Laboratory data

BaBr2 (298 K) by measurement -> formation enthalpy -757.3 kJ/mol
Ni3Al (298 K) by measurement -> formation enthalpy -150.8 kJ/mol
ZrI4 (298 K) by measurement -> formation enthalpy -488 kJ/mol
KCl (cubic) by measurement -> formation enthalpy -437 kJ/mol
CaSiO3 (α, pseudowollastonite, 298 K) by measurement -> formation enthalpy -1578 kJ/mol
Cu2GeTe3 (298 K) by measurement -> formation enthalpy -92 kJ/mol
VC0.73 (298 K) by measurement -> formation enthalpy -92 kJ/mol
NiAl2O4 (298 K) by measurement -> formation enthalpy -1915.9 kJ/mol